Values from experiment

Measurements on Ca2Pb (from conductivity slope or optical absorption edge, not stated which, 298 K) yield a band gap of 0.46 eV.

Measurements on GaAs (cubic, direct, fit extrapolated to 0 K, 0 K) yield a band gap of 1.52 eV.

Measurements on CuGaS2 yield a band gap of 2.33 eV.

Measurements on Ga6Sb5Te (thermal gap extrapolated to 0 K, conductivity, 0 K) yield a band gap of 0.8 eV.

Measurements on GaP yield a band gap of 2.23 eV.

Measurements on PbSe (Fm-3m, rock-salt, direct, at L point, 298 K) yield a band gap of 0.27 eV.

Measurements on In0.72Ga0.28As0.62P0.38 (F-43m, zinc blende, direct, on InP, 300 K) yield a band gap of 0.95 eV.

Measurements on Na3RbHg2Ge2S8 (orthorhombic) yield a band gap of 2.76 eV.

By experiment, one obtains for Si (indirect, at low temperature) a band gap of 1.16 eV.

By experiment, one obtains for Ga2O3 (C2/m, β) a band gap of 4.6 eV.

By experiment, one obtains for Al2O3 (approximate) a band gap of 9.0 eV.

By experiment, one obtains for OsSi2 (Cmce, beta-FeSi2 type, resistivity vs temperature) a band gap of 1.4 eV.

Measurements on TiO2 (anatase, approximate, indirect; typical anatase value) yield a band gap of 3.1 eV.

By experiment, one obtains for ZnO (hexagonal, 298 K) a band gap of 3.37 eV.

By experiment, one obtains for ZnO (zero-temperature limit, 0 K) a band gap of 3.44 eV.

By experiment, one obtains for Si (thermal gap from intrinsic-range conductivity, intrinsic conductivity, 298 K) a band gap of 1.1 eV.

Measurements on CdTe (zincblende) yield a band gap of 1.56 eV.

By experiment, one obtains for WO3 (γ, monoclinic I, 298 K) a band gap of 2.6 eV.

By experiment, one obtains for Pb0.8Sn0.2Te (Fm-3m, NaCl type, direct, 77 K) a band gap of 0.11 eV.

By experiment, one obtains for AlAs (indirect, 0 K) a band gap of 2.25 eV.

Measurements on AgAlO2 (β, cristobalite structure) yield a band gap of 2.95 eV.

By experiment, one obtains for CuCl (direct) a band gap of 3.42 eV.

By experiment, one obtains for FeSi2 (β) a band gap of 0.78 eV.

Measurements on SiC (P63mc, 2H, excitonic gap, Eg minus exciton binding energy, 2 K) yield a band gap of 3.33 eV.

Measurements on GaP (F-43m, zincblende, indirect, from exciton data, wavelength modulated transmission, 300 K) yield a band gap of 2.27 eV.

Measurements on Si (used for intrinsic carrier density curves) yield a band gap of 1.17 eV.

By experiment, one obtains for TiO2 (Pbca, brookite, direct) a band gap of 3.2 eV.

By experiment, one obtains for Si136 (type II clathrate, marginal residual Na content) a band gap of 1.9 eV.

Measurements on Cs2AgBiBr6 (film, indirect) yield a band gap of 2.22 eV.

By experiment, one obtains for CdGeP2 (I-42d, direct, E parallel c, photoluminescence, 77 K) a band gap of 1.8 eV.

Measurements on CaO (direct, from optical data) yield a band gap of 6.9 eV.

Measurements on CeRu4P12 (Im-3, filled skutterudite, resistivity) yield a band gap of 0.09 eV.